Values from experiment

- Cu(NO3)2(H2O)9 (incongruent): melting point (measured) 253 K
- Co (approximate): melting point (measured) 1768 K
- UN: melting point (measured) 3074 K
- Sb2Se3 (rhombic): melting point (measured) 890 K
- LiIO3: melting point (measured) 693 K
- BeO (P63mc, bromellite): melting point (measured) 2843 K
- Ga (orthorhombic): melting point (measured) 302.9 K
- Ga3Te4 (incongruent): melting point (measured) 1057 K
- Li2B4O7 (tetragonal): melting point (measured) 1191 K
- TaB (Cmcm, CrB type): melting point (measured) 3363 K
- Cu2ZnSiS4: melting point (measured) 1396 K
- ReF7: melting point (measured) 321 K
- CuAlTe2 (I-42d, chalcopyrite): melting point (measured) 1160 K
- Pt (ITS-90 scale): melting point (measured) 2041.3 K
- GeH4 (triple point): melting point (measured) 107.3 K
- PbNa4(P3O9)2: melting point (measured) 913 K
- Nb3B4: melting point (measured) 3208 K
- CdI2: melting point (measured) 660.15 K
- CaF2: melting point (measured) 1689 K
- Cr (Im-3m, bcc): melting point (measured) 2182 K
- Ba2Pb: melting point (measured) 1201 K
- C3S2: melting point (measured) 273.55 K
- SbI3 (rhombohedral): melting point (measured) 440.15 K
- Ta2N (hexagonal, nitrogen loss on heating): melting point (measured) 3223 K